Values from experiment

[measured] W (at 1460 nm, 298 K): extinction coefficient = 4.33
[measured] Au (at 8000 nm): extinction coefficient = 57
[measured] Cu (film, at 10250 nm): extinction coefficient = 60
[measured] TiSi2 (at 6199 nm, C54, along b): extinction coefficient = 20.833
[measured] InSb (at 488 nm, 298 K): extinction coefficient = 2.2
[measured] W (at 633 nm): extinction coefficient = 2.9147
[measured] GaP (at 500 nm): extinction coefficient = 0.00247
[measured] K (at 665 nm): extinction coefficient = 1.77
[measured] Nd (film, at 395 nm, evaporated): extinction coefficient = 1.2
[measured] Li (at 632.8 nm): extinction coefficient = 2.93
[measured] Ag (at 580 nm): extinction coefficient = 3.68
[measured] PbS (at 91.83 nm): extinction coefficient = 0.725
[measured] Si (at 690.6 nm): extinction coefficient = 0.013
[measured] Si (film, at 10000 nm, polycrystalline, P-implanted 5.1e15 cm-2, annealed, 298 K): extinction coefficient = 0.204
[measured] C (amorphous, at 532 nm, amorphous carbon): extinction coefficient = 0.85359
[measured] In0.53Al0.11Ga0.36As (film, at 546.1 nm): extinction coefficient = 0.494
[measured] Cu (at 600 nm, bulk): extinction coefficient = 3.2867
[measured] Au (at 632.8 nm, 298 K): extinction coefficient = 3.4313
[measured] SiO2 (amorphous, at 7936.5 nm, vitreous silica): extinction coefficient = 0.29
[measured] InP (F-43m, at 206.6 nm, zincblende): extinction coefficient = 2.113
[measured] CsK2Sb (at 206 nm): extinction coefficient = 1.47
[measured] Cr (at 200 nm, 298 K): extinction coefficient = 1.7
[measured] C (amorphous, film, at 500 nm, ion-beam deposited from 300 or 600 eV C+, 298 K): extinction coefficient = 0.1
[measured] Al (at 364.7 nm): extinction coefficient = 4.396